Values from experiment

compound	saturation moment per atom (measured) [μB]
Gd2Co14B (4.2 K)	0.406